Laboratory data

Researchers measured CdO (mostly optical gaps, may exceed electronic gap) and found that its optical gap is 2.1 eV.
When Ca3(VO4)2 (R3c, fundamental absorption boundary, optical absorption) is measured, the optical gap is 3.5 eV.
When CuCl (cubic, excitonic) is measured, the optical gap is 3.3 eV.
Researchers measured ZnO (film, B-doped, CVD film) and found that its optical gap is 3.2 eV.
When Si (amorphous, film, hydrogenated a-Si:H, 8 at.% H, hot-wire CVD at 430 C) is measured, the optical gap is 1.7 eV.
Researchers measured Si (film, polycrystalline hot-wire CVD film, 95% crystalline fraction) and found that its optical gap is 1.1 eV.
Researchers measured CdS (film, SILAR film, mainly hexagonal with some cubic phase, UV-visible spectrophotometry) and found that its optical gap is 2.39 eV.
When TiO2 (film, anatase, sprayed at 500 C) is measured, the optical gap is 3.25 eV.
Researchers measured Rb3Sb2Br9 and found that its optical gap is 2.48 eV.
Researchers measured Se (amorphous) and found that its optical gap is 2.0 eV.
Researchers measured BaTiO3 (P4mm, powder, tetragonal, UV-vis absorption) and found that its optical gap is 3.15 eV.
When V2O5 (film, sol-gel, sol synthesized at 25 °C, annealed 320 °C, slightly non-stoichiometric, Tauc plot) is measured, the optical gap is 2.69 eV.
Researchers measured La0.8Ca0.2Cr0.9Co0.1O3 (direct, (αhν)^2 plot, UV-vis absorption) and found that its optical gap is 2.45 eV.
Researchers measured Ge0.07GaN (P63mc, film, 5e+17 carriers per cm³, wurtzite, direct, n-type, sputtered at 300 C and 120 W, N-deficient, UV-Vis Tauc plot, 298 K) and found that its optical gap is 3.05 eV.
When ZnO (film, Al-doped, aerosol-assisted CVD from methanol and cyclohexane) is measured, the optical gap is 3.26 eV.
When Al0.0732Ga0.9268N (P63mc, film, wurtzite, n-type unintentionally doped, on sapphire, UV-VIS transmission, 298 K) is measured, the optical gap is 3.6 eV.
When Si (amorphous, film, hydrogenated a-Si:H, 10.5 at.% H, PECVD) is measured, the optical gap is 1.78 eV.
Researchers measured EuO (Fm-3m, NaCl structure, absorption edge, optical absorption, 300 K) and found that its optical gap is 1.12 eV.
Researchers measured SnO2 (film, approximate value) and found that its optical gap is 3.5 eV.
Researchers measured Ge0.07GaN (P63mc, film, 3.2e+15 carriers per cm³, wurtzite, direct, n-type, sputtered at 90 W, N-deficient, UV-Vis Tauc plot, 298 K) and found that its optical gap is 3.14 eV.
Researchers measured GeTe and found that its optical gap is 0.5 eV.
Researchers measured SiO2 (quartz) and found that its optical gap is 8.4 eV.
When AgBr (approximate, absorption edge) is measured, the optical gap is 2.8 eV.
Researchers measured FeSi2 (β, indirect edge, includes added phonon energy, optical absorption, 298 K) and found that its optical gap is 0.78 eV.